## SiO2 (amorphous, 600 K)
Measured results
linear thermal expansion coefficient: 0.59 10⁻⁶/K

## Al2O3 (ceramic, 99.5% alumina ceramic)
Measured results
linear thermal expansion coefficient: 6 10⁻⁶/K

## V2O5 (orthorhombic, axis setting with b = 4.37 A, along c, 300 K)
Measured results
linear thermal expansion coefficient: -2.2 10⁻⁶/K

## Cu (overhead line conductor wire)
Measured results
linear thermal expansion coefficient: 17 10⁻⁶/K

## Fe (α, 173 to 223 K)
Measured results
linear thermal expansion coefficient: 9.85 10⁻⁶/K

## ZrBe13 (ceramic, mean up to 1783 K)
Measured results
linear thermal expansion coefficient: 17.7 10⁻⁶/K

## SiC (P63mc, 6H)
Measured results
linear thermal expansion coefficient: 4.7 10⁻⁶/K

## Fe0.905Co0.095 (provisional evaluated values, well-annealed alloy, 10 wt% Co, 800 K)
Measured results
linear thermal expansion coefficient: 14.2 10⁻⁶/K

## Al2SiO5 (sillimanite, along b, 298 to 1173 K)
Measured results
linear thermal expansion coefficient: 7.6 10⁻⁶/K

## SiO2 (amorphous, film, TEOS-deposited oxide)
Measured results
linear thermal expansion coefficient: 0.5 10⁻⁶/K

## LaGaO3 (303 to 773 K)
Measured results
linear thermal expansion coefficient: 9 10⁻⁶/K

## Th0.955Ca0.045O1.955 (ceramic, ThO2 + 1 wt% CaO, sintered at 1800 C, 373 to 1503 K)
Measured results
linear thermal expansion coefficient: 9.93 10⁻⁶/K